formula	work function (lab-measured) [eV]
Si (p-type)	4.8
Zn	4.28
U (film, evaporated film)	3.63
Ti (mean of literature values)	4.09